composition & method & refractive index \\
\hline
LiCaAlF6 (at 633 nm, in the basal plane) & experiment & 1.388 \\
GaAs (at 3000 nm) & experiment & 3.317 \\
CdSe (at 10000 nm, hexagonal, 6mm, along c) & experiment & 2.452 \\
SrAl3PO4SO4(OH)6 (R-3m, at 589 nm, svanbergite, natural mineral, some Ca, along c) & experiment & 1.646 \\